Reported measurements

[measured] BaTiO3 (tetragonal, unclamped, in the basal plane): static permittivity = 3000
[measured] SiO2 (amorphous, bulk silica, at 1 MHz): static permittivity = 3.9